By experiment, one obtains for BrF (solid) a melting point of -33 °C.
By experiment, one obtains for CrO3 a melting point of 195 °C.